{"formula": "NiBr2 (hexagonal)", "source": "measured", "density [g/cm³]": 5.1}
{"formula": "Gd3Fe5O12 (Ia-3d, powder, garnet, X-ray density, glycine/nitrate ratio 0.5)", "source": "measured", "density [g/cm³]": 6.5}
{"formula": "BaSO4 (Pnma, barite, calculated from X-ray cell)", "source": "measured", "density [g/cm³]": 4.5}
{"formula": "Fe2O3 (hematite)", "source": "measured", "density [g/cm³]": 5}
{"formula": "Fe3GeTe2 (hexagonal, calculated from X-ray cell)", "source": "measured", "density [g/cm³]": 7.3}
{"formula": "LaB6 (Pm-3m, D2_1 type)", "source": "measured", "density [g/cm³]": 4.7}
{"formula": "NiSe2 (Pa-3, penroseite, from X-ray cell)", "source": "measured", "density [g/cm³]": 6.7}
{"formula": "ZnO (298 K)", "source": "measured", "density [g/cm³]": 5.8}
{"formula": "Co(NH3)5Cl3 (orthorhombic)", "source": "measured", "density [g/cm³]": 1.8}
{"formula": "Rb (Im-3m, bcc, given as specific gravity, 273 K)", "source": "measured", "density [g/cm³]": 1.5}
{"formula": "Cd0.5Th0.5AsO4 (I41/amd, zircon, directly measured density)", "source": "measured", "density [g/cm³]": 6.3}
{"formula": "PbIn2S4 (monoclinic, calculated from X-ray cell)", "source": "measured", "density [g/cm³]": 5.2}
{"formula": "Mg3B7O13Cl (boracite)", "source": "measured", "density [g/cm³]": 2.9}
{"formula": "Li3In2(PO4)3 (β, monoclinic high-temperature modification, calculated from lattice parameters)", "source": "measured", "density [g/cm³]": 3.8}
{"formula": "KAlSi3O8 (orthoclase, specific gravity of mineral)", "source": "measured", "density [g/cm³]": 2.6}
{"formula": "Ni3(AsO4)2 (P21/c, xanthiosite)", "source": "measured", "density [g/cm³]": 5.2}